compound & method & saturation magnetisation [T] \\
\hline
Fe2O3 (film, γ (maghemite), 10 nm epitaxial film on MgO(001), in-plane field, approximate, below bulk value, 300 K) & experiment & 0.339 \\
(Sm0.75Zr0.25)(Fe0.7Co0.3)10N & experiment & 1.7 \\
BaBi0.30(CoTi)1.2Fe9.30O19 (ceramic, M-type hexaferrite, bulk ceramic sintered at 900 C, not fully dense, fields up to 15 kOe, 298 K) & experiment & 0.28749 \\
Y1Gd0.9Tm1.1Ga0.75Fe4.25O12 (film, nominal composition, epitaxial garnet film) & experiment & 0.0163 \\